- Bi (300 K): Seebeck coefficient (measured) -65 μV/K
- Ta (173 K): Seebeck coefficient (measured) -1.1 μV/K
- YB6 (Pm-3m, CaB6 type): Seebeck coefficient (measured) -0.5 μV/K
- NbSe2 (film, contact-printed film, 298 K): Seebeck coefficient (measured) 14 μV/K
- PbTe0.999I0.001 (polycrystal, 1.4e+19 carriers per cm³, n-type, spark plasma sintered, 300 K): Seebeck coefficient (measured) -92 μV/K
- La (older Pb reference scale, 150 K): Seebeck coefficient (measured) 0.4 μV/K
- SnS (3.4e+19 carriers per cm³, p-type, about 2% Na-doped, 298 K): Seebeck coefficient (measured) 211 μV/K
- PrSi2: Seebeck coefficient (measured) -5.8 μV/K
- Pd5B2: Seebeck coefficient (measured) 2 μV/K
- Ni0.6Fe0.4 (electrodeposited interconnected nanowire network, 298 K): Seebeck coefficient (measured) -46 μV/K
- Bi (typical value, near room temperature, varies with purity and orientation, 298 K): Seebeck coefficient (measured) -70 μV/K
- CuCr2Se4 (Fd-3m, ceramic, spinel, pressure-sintered, 98.5% dense, 298 K): Seebeck coefficient (measured) 20.5 μV/K
- Sc5Si3: Seebeck coefficient (measured) -4.8 μV/K
- Bi (in the basal plane, 273 K): Seebeck coefficient (measured) -53 μV/K
- CuGaO2 (film, 1.7e+18 carriers per cm³, delafossite, p-type, 298 K): Seebeck coefficient (measured) 560 μV/K
- Cu3AsS4 (Pmn21, 7.8e+19 carriers per cm³, enargite, n-type, 300 K): Seebeck coefficient (measured) -130 μV/K